LiIO3 | experimental | unit cell c = 5.17 Å